Measured properties

YPb2 by measurement -> formation enthalpy -111.7 kJ/mol
SeCl4 (298 K) by measurement -> formation enthalpy -189 kJ/mol
CaSiO3 (α-wollastonite, α denotes the high-temperature form, 298 K) by measurement -> formation enthalpy -1631 kJ/mol
CrCl3 (298 K) by measurement -> formation enthalpy -552.3 kJ/mol
K3Fe(CN)6 (298 K) by measurement -> formation enthalpy -249.8 kJ/mol
NaCrO2 (hexagonal, 298 K) by measurement -> formation enthalpy -876.5 kJ/mol
Yb2(SeO3)3 (rounded evaluated value, 298.15 K) by measurement -> formation enthalpy -2780 kJ/mol
VN (cubic, 298 K) by measurement -> formation enthalpy -218 kJ/mol
Se2O5 (298.15 K) by measurement -> formation enthalpy -414.59 kJ/mol
LaN (cubic, 298 K) by measurement -> formation enthalpy -299.2 kJ/mol
CoSi2 by measurement -> formation enthalpy -102.9 kJ/mol
Bi2S3 (bismuthinite) by measurement -> formation enthalpy -143.1 kJ/mol
TlF (298 K) by measurement -> formation enthalpy -325.6 kJ/mol
Li2O2 (298.15 K) by measurement -> formation enthalpy -634.3 kJ/mol
Mn7C3 (298 K) by measurement -> formation enthalpy -112.2 kJ/mol
BiOCl (P4/nmm, 298 K) by measurement -> formation enthalpy -366.9 kJ/mol